Experiment gives CuS (covellite, approximate specific gravity of mineral) a density of 4.6 g/cm³. Experiment gives NaCa3(UO2)(CO3)3(SO4)F(H2O)10 (Cmmm, schröckingerite, natural, Utah) a density of 2.5 g/cm³. Experiment gives Cu0.82Al0.82Sn1.18S4 (cubic) a density of 4.3 g/cm³. Experiments find that Cd(OH)2 (P-3m1, β, C6 type, directly measured density, not X-ray) has a density of 4.8 g/cm³.